Laboratory data

Ag (room temperature fit, calorimetric, 298 K) | experimental | Debye temperature 215 K
CdIn2S4 (effective value from heat capacity at this temperature, calorimetric, 140 K) | experimental | Debye temperature 415 K
Cd (from low-temperature heat capacity, calorimetric) | experimental | Debye temperature 209 K
Ba8Ni3Ge43 (clathrate, calorimetric) | experimental | Debye temperature 276 K
Ag42In42Yb16 (icosahedral quasicrystal (Tsai-type), calorimetric) | experimental | Debye temperature 208 K
Rh (low-temperature limit, calorimetric) | experimental | Debye temperature 480 K
HgSe (80 K) | experimental | Debye temperature 212 K
KBr (Fm-3m, rock salt) | experimental | Debye temperature 177 K
Ca (from low-temperature T^3 heat capacity, calorimetric) | experimental | Debye temperature 229 K
Zn (from specific heat at very low temperatures, calorimetric) | experimental | Debye temperature 310 K
Ca (representative value) | experimental | Debye temperature 230 K